Values from experiment

Tl (standard atomisation enthalpy at 298 K, 298.15 K) by measurement -> cohesive energy 181.3 kJ/mol
Ni (Fm-3m, fcc, enthalpy of formation of monatomic gas) by measurement -> cohesive energy 429 kJ/mol
W (enthalpy of atomization) by measurement -> cohesive energy 844 kJ/mol
Tl (enthalpy of formation of gaseous atoms at 298 K, 298 K) by measurement -> cohesive energy 181 kJ/mol
Na (enthalpy of atomization from standard state, 298 K) by measurement -> cohesive energy 107 kJ/mol
Ba (standard enthalpy of atomisation at 298 K, 298 K) by measurement -> cohesive energy 176 kJ/mol
P (atomisation enthalpy at 298 K from standard-state element, 298 K) by measurement -> cohesive energy 316.5 kJ/mol
In (enthalpy of atomization at 298 K, from standard state, 298 K) by measurement -> cohesive energy 243 kJ/mol